Laboratory data

Experiments find that ZrN (Fm-3m, NaCl type, for Zr-N) has a bond length of 2.3 Å.
Experiment gives Li2CO3 (mean over LiO4 tetrahedron, for Li-O) a bond length of 2 Å.
Experiment gives HfTe5 (Cmcm, Te pair within trigonal prism, for Te-Te) a bond length of 2.8 Å.
Experiments find that Sr (P63/mmc, hcp, for Sr-Sr, 573 K) has a bond length of 4.3 Å.